Experimental results

Measurements on Gd2Fe17 (P63/mmc, hexagonal) yield a Curie temperature of 475 K. By experiment, one obtains for La0.65Eu0.05Ba0.3MnO3 a Curie temperature of 324 K. Measurements on LuFe4B yield a Curie temperature of 567 K. Measurements on Sc2CoIr5B2 (approximate) yield a Curie temperature of 135 K. By experiment, one obtains for CoAl0.5Fe1.5O4 (Fd-3m, powder, spinel, ferrimagnetic Néel temperature) a Curie temperature of 610 K. By experiment, one obtains for Gd (crystalline) a Curie temperature of 289 K. Measurements on EuLiH3 (perovskite) yield a Curie temperature of 37 K. Measurements on Ho0.2Gd0.8Al2 (in a field of 19 kOe) yield a Curie temperature of 145 K. By experiment, one obtains for La0.7Ca0.15Sr0.15Mn0.9Ga0.1O3 a Curie temperature of 244 K. By experiment, one obtains for YFe0.8Ni0.2O2.8F0.2 a Curie temperature of 625 K. Measurements on Ni2Mn1.398In0.602 (polycrystal, austenite, austenite phase, transforms to martensite on cooling) yield a Curie temperature of 321 K. By experiment, one obtains for Pd0.99Fe0.01 a Curie temperature of 39 K. Measurements on Ni50Mn27Ga23 (melt-spun ribbon, 6 m/s) yield a Curie temperature of 369 K. Measurements on Fe2F5(H2O)2 (ferrimagnetic ordering, called Néel point) yield a Curie temperature of 49 K. By experiment, one obtains for FeGe (P213, film, B20, 300 nm epitaxial (111) film on Si(111)) a Curie temperature of 271 K. Measurements on Ni53Mn23.5Ga23.5 (Fm-3m, polycrystal, L2_1 austenite, approximate, melt-spun ribbon annealed at 1073 K) yield a Curie temperature of 350 K. By experiment, one obtains for Ni a Curie temperature of 631 K. By experiment, one obtains for MnFeP0.5As0.4Si0.1 (P-62m, polycrystal, Fe2P type, on cooling, 0.01 T, first-order transition) a Curie temperature of 292 K. By experiment, one obtains for Fe60Pt20Si12B8 (amorphous) a Curie temperature of 782 K. Measurements on La0.875Sr0.125MnO3 (polycrystal, approximate, bulk) yield a Curie temperature of 190 K. By experiment, one obtains for ErGa a Curie temperature of 32 K. Measurements on Fe5GeTe2 (film, bilayer, MBE grown) yield a Curie temperature of 229 K. Measurements on Gd (P63/mmc, α, hcp) yield a Curie temperature of 289 K. By experiment, one obtains for Ho (ferromagnetic to helical transition) a Curie temperature of 20 K. Measurements on Mn5Ge2 (κ) yield a Curie temperature of 710 K. Measurements on Tl2Mn2O7 (Fd-3m, pyrochlore) yield a Curie temperature of 117 K. By experiment, one obtains for Eu0.49Nd0.51O0.49N0.51 (Fm-3m, NaCl type) a Curie temperature of 66 K. By experiment, one obtains for Fe87B5Sc8 (amorphous) a Curie temperature of 298 K. Measurements on Co yield a Curie temperature of 1400 K. By experiment, one obtains for Ni2MnGa0.88Cu0.12 (martensite, martensite phase, coincides with martensitic transition near 337 K) a Curie temperature of 340 K. By experiment, one obtains for Ga0.924Mn0.076As (film, as-grown, 1 um film on GaAs(001), field 1000 Oe) a Curie temperature of 50 K. Measurements on (La0.75Tb0.25)0.667Ca0.333MnO3 (Pnma, orthorhombic perovskite, GdFeO3 type) yield a Curie temperature of 70 K.